Reported measurements

formula & method & thermal conductivity [W/(m K)] \\
\hline
Mg2Al4Si5O18 (ceramic, cordierite, density 2530 kg/m3, 298 K) & experiment & 3 \\
GaN (film, cross-plane, MOCVD film, 300 K) & experiment & 220 \\
Pd (fcc, 293 K) & experiment & 70.3 \\
MgAl2O4 (ceramic, spinel, 298 K) & experiment & 16 \\
PbSe (p-type, n(300 K) = 5.4e18 cm-3, 80 K) & experiment & 5.2 \\
Rh (1200 K) & experiment & 118 \\
Ti (>99% purity) & experiment & 17 \\
YAlO3 (along a, 298 K) & experiment & 11.7 \\
Pb (highest-purity specimen, 500 K) & experiment & 33 \\
BeO (473 K) & experiment & 159 \\
Si (diamond) & experiment & 148 \\
PbO (ceramic, not fully dense, bulk density 7.98 g/cm3, 422 K) & experiment & 1.7 \\
CrSi (293 K) & experiment & 11.9 \\
KAl2(AlSi3O10)(OH)2 (muscovite, typical value, natural mica, along normal to layers, 373.2 K) & experiment & 0.6 \\
Ir (298 K) & experiment & 147.1 \\
Cu (RRR=100, 300 K) & experiment & 396.3 \\
Fe0.66Ni0.34 (273 K) & experiment & 11 \\
Si (273 K) & experiment & 167 \\
AlN (P63mc, wurtzite, high-purity crystal) & experiment & 275 \\
Mo (40 K) & experiment & 345 \\
Ge (cubic, 298 K) & experiment & 54.4 \\
Ti4AlN3 (ceramic) & experiment & 12 \\
CaB6 (ceramic, pressed and sintered, 298 K) & experiment & 23 \\
BN (ceramic, hexagonal, typical recommended value, 1273 K) & experiment & 19.5 \\